Values from experiment

NbN (fcc, 298 K) was studied experimentally, and its unit cell equals a = 4.39 Å.
MgZnTiO4 (Fd-3m, powder, spinel) was studied experimentally, and its unit cell equals a = 8.44 Å.